| formula | heat capacity [J/(mol K)], experimental |
|---|---|
| Be (I-70 grade) | 17.3 |
| Fe (α, 298 K) | 25.12 |
| Co (mean over 0 to 100 C, 273 to 373 K) | 25.3 |
| La0.18Y1.82O3 (ceramic, cubic, 325 K) | 106 |